- Na (Im-3m, bcc, 273 to 368 K): volume thermal expansion coefficient (measured) 213 10⁻⁶/K
- Al (300 K): volume thermal expansion coefficient (measured) 69.9 10⁻⁶/K
- NaF (mean over range, 89 to 194 K): volume thermal expansion coefficient (measured) 68 10⁻⁶/K
- U (Cmcm, α, orthorhombic, 298 to 398 K): volume thermal expansion coefficient (measured) 43.4 10⁻⁶/K
- MnO (300 K): volume thermal expansion coefficient (measured) 34.6 10⁻⁶/K
- K3PO4 (mean over range, 80 to 195 K): volume thermal expansion coefficient (measured) 80 10⁻⁶/K
- Fe (1073 K): volume thermal expansion coefficient (measured) 46.1 10⁻⁶/K
- SiO2 (α-quartz, 298 K): volume thermal expansion coefficient (measured) 35.5 10⁻⁶/K
- NaBr: volume thermal expansion coefficient (measured) 135 10⁻⁶/K
- NaCl (800 K): volume thermal expansion coefficient (measured) 171.9 10⁻⁶/K
- Sn (β, 423 K): volume thermal expansion coefficient (measured) 80.2 10⁻⁶/K
- HgI2 (tetragonal): volume thermal expansion coefficient (measured) 64 10⁻⁶/K
- Sn (three times linear coefficient): volume thermal expansion coefficient (measured) 71 10⁻⁶/K
- Cd (300 K): volume thermal expansion coefficient (measured) 94.5 10⁻⁶/K
- FeCl3 (R-3, 195 to 290 K): volume thermal expansion coefficient (measured) 50 10⁻⁶/K
- MgO (673 K): volume thermal expansion coefficient (measured) 42 10⁻⁶/K